- NbN (film, sputtered on oxidized silicon at room temperature, over 200 nm thick): superconducting temperature (measured) 14.5 K
- Bi (amorphous, film, approximate): superconducting temperature (measured) 6 K
- CeCu2Si2 (tetragonal, crystal with competing A phase): superconducting temperature (measured) 0.67 K
- LaFeAsO0.9F0.1 (approximate maximum, y about 0.1): superconducting temperature (measured) 26 K